Values from experiment

compound & method & thermal conductivity [W/(m K)] \\
\hline
Ge15Sb29Te56 (bulk sample) & experiment & 2 \\